Ti0.95Zr0.05O2 is a semiconductor with a band gap of 2.81 eV. OsTi is a metallic conductor, and has no band gap.